In the laboratory, SrTiO3 (at 589 nm, tausonite) shows a refractive index of 2.41.

According to lab measurements, MgBaF4 (at 480.125 nm, middle principal value, 295 K) has a refractive index of 1.4705.

According to lab measurements, Ca3Al2Si3O12 (Ia-3d, at 589 nm, grossularite garnet, natural gem material) has a refractive index of 1.745.

According to lab measurements, NH4Nd(SeO4)2 (at 589 nm, greatest principal value) has a refractive index of 1.703.

According to lab measurements, TiO2 (Pbca, at 589 nm, brookite, mean over optical directions) has a refractive index of 2.637.

According to lab measurements, V (at 563.6 nm) has a refractive index of 2.28.

According to lab measurements, Ag3AsS3 (R3c, at 1530 nm, proustite, in the basal plane, 293 K) has a refractive index of 2.7728.

According to lab measurements, CaSO4 (Cmcm, at 589 nm, anhydrite, middle principal value) has a refractive index of 1.574.

In the laboratory, Rb2PtF6 (least principal value) shows a refractive index of 1.508.

In the laboratory, CuCaFeOH(AsO4)2(H2O) (at 589 nm, greatest principal value) shows a refractive index of 1.89.

In the laboratory, TlCl (high-frequency electronic limit, n infinity) shows a refractive index of 2.136.

According to lab measurements, KIO3 (at 589 nm, greatest principal value) has a refractive index of 1.8343.

According to lab measurements, Nd0.05Gd0.95Al3(BO3)4 (at 589.3 nm, along c, 338.5 K) has a refractive index of 1.7016.

In the laboratory, As2S3 (amorphous, film, at 1550 nm, 170 nm thick, vacuum evaporated) shows a refractive index of 2.27.

In the laboratory, Be2Al2(SiO4)2(OH)2 (at 589 nm, euclase) shows a refractive index of 1.66.

In the laboratory, Ca3(PO4)2 (at 589 nm, α, least principal value) shows a refractive index of 1.588.

According to lab measurements, SiO2 (at 589 nm, coesite, greatest principal value) has a refractive index of 1.604.

According to lab measurements, SiO2 (amorphous, at 350 nm, fused quartz) has a refractive index of 1.477.

According to lab measurements, MoS2 (at 589 nm, middle principal value) has a refractive index of 4.336.

According to lab measurements, SiO2 (amorphous, at 157 nm, F-doped, low OH) has a refractive index of 1.6542.

In the laboratory, Na2Ca2(CO3)3 (Amm2, at 589 nm, shortite, middle principal value) shows a refractive index of 1.555.

According to lab measurements, Gd2O3 has a refractive index of 1.88.

According to lab measurements, Fe2SiO4 (at 589 nm, olivine, least principal value) has a refractive index of 1.835.

In the laboratory, AlP (F-43m, at 520 nm, zinc blende, close to bandgap wavelength) shows a refractive index of 3.